compound & method & magnetic order \\
\hline
Fe3Si & experiment & ferromagnetic \\
DyIr2Si2 (I4/mmm, ThCr2Si2 type) & experiment & antiferromagnetic \\
Fe2O3 (R-3c, hematite (α), below Morin temperature, about 260 K) & experiment & antiferromagnetic \\
Ba14MnSb11 (Ca14AlSb11 type) & experiment & ferromagnetic \\
BaFe2Se3 (block-type) & experiment & antiferromagnetic \\
Er (conical, helical base plane) & experiment & ferromagnetic \\
Ho & experiment & ferromagnetic \\
DyCu2Si2 (I4/mmm, ThCr2Si2 type) & experiment & antiferromagnetic \\
GdPd2Ge (Pnma, Fe3C type) & experiment & antiferromagnetic \\
MnS2 (Pa-3, pyrite, fcc type 3) & experiment & antiferromagnetic \\
TbPd3S4 & experiment & antiferromagnetic \\
FeF3 (hexagonal tungsten bronze, noncollinear, three sublattices) & experiment & antiferromagnetic \\
FeSn2 (I4/mcm) & experiment & antiferromagnetic \\
CrI3 (BiI3 type) & experiment & ferromagnetic \\
MnAu (distorted CsCl type, A type) & experiment & antiferromagnetic \\
NdMnSi2 (Cmcm, TbFeSi2 type) & experiment & ferromagnetic \\
MnNiSi (Pnma, TiNiSi type) & experiment & ferromagnetic \\
EuCo2P2 (I4/mmm, ThCr2Si2 type) & experiment & antiferromagnetic \\
MnSe (type II) & experiment & antiferromagnetic \\
Co3O4 (cubic spinel) & experiment & antiferromagnetic \\
AlFeCoNi (bcc, arc melted, soft ferromagnet) & experiment & ferromagnetic \\
CrO2 (tetragonal, rutile type) & experiment & ferromagnetic \\
CuBr2 (monoclinic) & experiment & antiferromagnetic \\
CoO (type II, k = [1/2 1/2 1/2], bulk) & experiment & antiferromagnetic \\